MoIr is metallic, so its band gap is 0 eV. For Ir3Y, the band gap is zero.